| compound | solid solubility [per cm³], experimental |
|---|---|
| SiC (P63mc, 6H, maximum, above 2500 C, for Ga) | 2.8e+19 |
| Ge (maximum, for Tl, 1190 K) | 9.5e+18 |
| SiC (for P) | 1e+21 |
| Si (for Ga, 1223 K) | 1.24e+19 |
| CdTe (maximum, at Cd pressure of congruent sublimation, for Sn, 1070 K) | 2.2e+19 |
| Si (maximum, for Fe) | 1.5e+16 |
| SiC (maximum, high temperature (about 2400 C), for Li) | 1.8e+18 |
| Si (for Cr, 1373 K) | 3e+14 |
| SiC (P63mc, (0001) face, 6H, carbon face, for N, 2073 K) | 6.5e+20 |
| InAs (Zn and Se together, Zn/Se = 1:3, for Zn+Se, 973 K) | 2.8e+20 |
| Ge (maximum, for Cu) | 6.8e+16 |
| Si (maximum, for Ga, 1523 K) | 4e+19 |
| SiC (maximum, for B) | 2e+19 |
| Si (for P, 1073 K) | 3e+20 |
| SiC (film, (000-1) face, epitaxial growth on (000-1) face, for Ga, 2573 K) | 7e+18 |
| SiO2 (amorphous, counted as P2O5 units, for P2O5, 1473 K) | 3.9e+18 |